MnTiO3 (R-3, pyrophanite, natural mineral, specific gravity) | measured | density 4.5 g/cm³